Experimental results

- Cu ((100) face, initial heat, low coverage, for CO): heat of adsorption (lab-measured) 58 kJ/mol
- Rh (film, initial heat, evaporated film, for H2): heat of adsorption (lab-measured) 109 kJ/mol
- W (chemisorption, for O2): heat of adsorption (lab-measured) 810.9 kJ/mol
- Ni (extrapolated to zero coverage, dissociative, sulfur adsorbed with H2 gas released, for H2S): heat of adsorption (lab-measured) 250 kJ/mol
- Ni (chemisorption, for O2): heat of adsorption (lab-measured) 483 kJ/mol
- Ta (polycrystal, low coverage, for H2, 298 K): heat of adsorption (lab-measured) 188 kJ/mol
- Fe3O4 ((111) face, for CO): heat of adsorption (lab-measured) 57.4 kJ/mol
- W (polycrystal, low coverage, for H2, 298 K): heat of adsorption (lab-measured) 184 kJ/mol
- CsCl (second-law, tracer amounts, for TeCl4): heat of adsorption (lab-measured) 42 kJ/mol
- Rh (dissociative, zero-coverage limit, for H2): heat of adsorption (lab-measured) 117 kJ/mol
- C (powder, graphite, isosteric, zero coverage, graphitized carbon black (Carbopack C), for C3H8): heat of adsorption (lab-measured) 27.4 kJ/mol
- MgO ((100) face, approximate average of several data, for CO): heat of adsorption (lab-measured) 15 kJ/mol
- W (chemisorption, for N2): heat of adsorption (lab-measured) 355.3 kJ/mol
- Ta (film, initial heat, dissociative adsorption, for N2, 298 K): heat of adsorption (lab-measured) 590 kJ/mol
- Cr (for C2H4): heat of adsorption (lab-measured) 427 kJ/mol
- Pt ((111) face, top site binding energy, for CO): heat of adsorption (lab-measured) 131 kJ/mol
- Pd (for CO): heat of adsorption (lab-measured) 146 kJ/mol
- TiO2 ((110) face, for CO): heat of adsorption (lab-measured) 42 kJ/mol
- ZnO (powder, molecular adsorption, for N2): heat of adsorption (lab-measured) 19 kJ/mol
- Mo (film, initial heat, for O2, 300 K): heat of adsorption (lab-measured) 722 kJ/mol
- Fe3O4 (film, (111) face, desorption energy, chemisorbed ethylbenzene, for C8H10): heat of adsorption (lab-measured) 86 kJ/mol
- Pd (film, evaporated film, for H2): heat of adsorption (lab-measured) 113.02 kJ/mol
- Ti (standard enthalpy, third-law analysis assuming mobile adsorption, for Bk, 1670 K): heat of adsorption (lab-measured) 392 kJ/mol
- Pd ((100) face, initial heat, low coverage, for CO): heat of adsorption (lab-measured) 161 kJ/mol